{"formula": "Hg0.806Cd0.194Te (n-type, effective donors 2.2e16 cm-3, Burstein-Moss shifted at low temperature, infrared transmission, 300 K)", "source": "lab-measured", "optical gap [eV]": 0.2}
{"formula": "Al2O3 (film, Eu-doped and Ce,Tb-codoped double-layer film, approximate)", "source": "lab-measured", "optical gap [eV]": 5.6}